Reported measurements

By experiment, one obtains for Gd (second-order transition) a Curie temperature of 294 K.
Measurements on La0.5Ca0.45Na0.05MnO3 (Pnma, powder, orthorhombic perovskite, in 0.05 T) yield a Curie temperature of 270 K.
By experiment, one obtains for Fe2Cr0.98Mn0.02Al (Pm-3m, powder, B2 type, short-range order probe, below bulk value) a Curie temperature of 378 K.
By experiment, one obtains for Cu3Mn2F12(H2O)12 (ferrimagnet) a Curie temperature of 3.8 K.
Measurements on Ni2MnGa yield a Curie temperature of 360 K.
Measurements on Fe3O4 yield a Curie temperature of 848.5 K.
Measurements on Mn0.89Cu0.11CoGe (P63/mmc, polycrystal, hexagonal Ni2In type, melt-spun ribbon, annealed 800 C 1 h) yield a Curie temperature of 234 K.
Measurements on Sm3Fe5O12 (Ia-3d, garnet) yield a Curie temperature of 578 K.
By experiment, one obtains for Dy0.85Er0.15Al2 (Fd-3m, cubic Laves (MgCu2 type)) a Curie temperature of 54.4 K.
By experiment, one obtains for Nd2CrSbO7 a Curie temperature of 8 K.
By experiment, one obtains for Tb (from antiferromagnetic phase) a Curie temperature of 222 K.
Measurements on La2BaCuO5 (P4/mbm) yield a Curie temperature of 6.5 K.
By experiment, one obtains for Ni2MnGa (Fm-3m, L2_1, annealed at 673 K, approximate value) a Curie temperature of 380 K.
Measurements on Y3Fe27.4V1.6H2.2 (C2/m, powder) yield a Curie temperature of 445 K.
By experiment, one obtains for Y2Fe17 a Curie temperature of 304 K.
Measurements on Ce3Al11 (orthorhombic La3Al11 type, approximate; further magnetic transition near 3 K) yield a Curie temperature of 6 K.